Reported measurements

[experimental] NaBi(MoO4)2 (I41/a, scheelite type): melting point = 840 °C
[experimental] RbVF4 (incongruent): melting point = 928 °C